Measured properties

Dy (293 K) by measurement -> density 8.531 g/cm³
IrBr3 (monoclinic, 298 K) by measurement -> density 6.82 g/cm³
SiC (cubic, whisker) by measurement -> density 3.2 g/cm³
V (commercial arc-cast, annealed, 298 K) by measurement -> density 6.089 g/cm³
BN (vapour-deposited, anisotropic) by measurement -> density 2.2 g/cm³
Zn (distorted hcp, marked uncertain, 298 K) by measurement -> density 7.13 g/cm³
Fe(NH4)(SO4)2(H2O)12 (298 K) by measurement -> density 1.712 g/cm³
LaOAgS (P4/nmm, directly measured, not from X-ray cell) by measurement -> density 6.3 g/cm³
MnSiO3 (P-1, rhodonite, 298 K) by measurement -> density 3.727 g/cm³
As2S3 (orpiment, given as specific gravity) by measurement -> density 3.49 g/cm³
Pu0.9Al0.1 (δ, fcc, Pu-1.25 wt% Al alloy) by measurement -> density 15.16 g/cm³
ZrO2 (tetragonal, theoretical density, phase stable above about 1000 C) by measurement -> density 6.1 g/cm³
Pd (near STP) by measurement -> density 12 g/cm³
Ni by measurement -> density 8.917 g/cm³
Ca4MgB12As2O28(H2O)18 (teruggite) by measurement -> density 2.2 g/cm³
PbCrO4 (Pnma, orthorhombic) by measurement -> density 6.21 g/cm³